Experimental results

Co2MnSn (Fm-3m, L2_1 Heusler) was studied experimentally, and its Curie temperature equals 825 K.

As measured, La0.7Sr0.3MnO3 (film, 3 nm epitaxial film on SrTiO3 (001)) is found to have a Curie temperature of 374 K.

La0.1Gd0.9TiO3 (Pnma) was studied experimentally, and its Curie temperature equals 18 K.

As measured, Ni75Al12Fe13 (Pm-3m, powder, L1_2, ordered state, after heating ball-milled powder, at 2 kOe) is found to have a Curie temperature of 725 K.

EuO was studied experimentally, and its Curie temperature equals 66.8 K.

CeCo12B6 was studied experimentally, and its Curie temperature equals 135 K.

As measured, Co2Cr0.6Fe0.4Al (bulk) is found to have a Curie temperature of 750 K.

Fe3O4 was studied experimentally, and its Curie temperature equals 853 K.

FeB (Pnma, FeB type) was studied experimentally, and its Curie temperature equals 598 K.

Fe0.05Pd0.95 was studied experimentally, and its Curie temperature equals 142 K.

As measured, Ti0.214Co0.786 (TiCo3, nonstoichiometric TiCo3, annealed at 1000 C) is found to have a Curie temperature of 38 K.

BaAl6Fe6O19 was studied experimentally, and its Curie temperature equals 414 K.

As measured, GdNiAl is found to have a Curie temperature of 60 K.

Tb3Fe5O12 was studied experimentally, and its Curie temperature equals 554.2 K.

As measured, Ga0.7Fe2.3O4 is found to have a Curie temperature of 620 K.

MnCr2S4 (spinel) was studied experimentally, and its Curie temperature equals 66 K.

As measured, BaNi2Al1.72Fe14.28O27 (polycrystal, W-type) is found to have a Curie temperature of 710 K.

MnFeP0.5Ge0.5 was studied experimentally, and its Curie temperature equals 570 K.

MnSi (P213, B20, helimagnetic ground state) was studied experimentally, and its Curie temperature equals 29 K.

Mn0.74Fe0.26NiGe0.7Si0.3 (first-order magnetostructural transition, Ni2In-type paramagnetic to TiNiSi-type ferromagnetic) was studied experimentally, and its Curie temperature equals 333 K.

La(Fe0.88Si0.12)13H was studied experimentally, and its Curie temperature equals 274 K.

As measured, Fe65(Pt0.8Ir0.2)35 is found to have a Curie temperature of 295 K.

MnSi (P213, B20, helimagnetic ordering temperature, long-period helix) was studied experimentally, and its Curie temperature equals 29 K.

As measured, TbFe10V2 is found to have a Curie temperature of 570 K.